compound & method & superconducting temperature [K] \\
\hline
Ga3Lu & experiment & 2.3 \\